compound	thermal conductivity (measured) [W/(m K)]
Cu0.893Ni0.107 (373 K)	75.595
Sn (273 to 373 K)	66.9
LiMn2O4 (298 K)	3.43
GdVO4 (I41/amd, zircon type, along c)	11.37
Si3N4 (ceramic, gas pressure sintered with alumina and yttria additions, glassy grain boundary phase, 298 K)	27
Mn (273 K)	7.7
Au (500 K)	309
Pt (highest-purity specimen, 1200 K)	78
Cu0.71Zn0.29 (70Cu-30Zn brass by weight, 373 K)	104
Ge0.9Mn0.1Te (lattice part, nominal composition, 298 K)	2.04
SiO2 (quartz, in the basal plane, 373 K)	5.54
Ti3AlC2 (ceramic, along c)	14.6
ZrSiO4 (ceramic, zircon, 1473 K)	4
Pb (373 K)	33.9
Al2O3 (ceramic, 2073 K)	7.11
Ru (in the basal plane, 100 K)	140